Experiment gives Ni (powder, initial heat, metal powder, for H2) a heat of adsorption of 24 kcal/mol.